{"formula": "CaTiSiO5 (sphene, mean of 4 bonds, for Si-O)", "source": "lab-measured", "bond length [Å]": 1.639}